Values from experiment

| composition | density [g/cm³], measured |
|---|---|
| B (rhombohedral) | 2.5 |